According to lab measurements, GaAs (data scatter, for Cr) has a diffusion prefactor D0 of 4300 cm²/s.

According to lab measurements, Ti (Im-3m, β, for Co, 1173 to 1523 K) has a diffusion prefactor D0 of 0.012 cm²/s.

According to lab measurements, CaF2 (for Kr, 1213 to 1593 K) has a diffusion prefactor D0 of 10000 cm²/s.

According to lab measurements, Pr (P63/mmc, polycrystal, dhcp, for Zn, 876 to 1040 K) has a diffusion prefactor D0 of 0.18 cm²/s.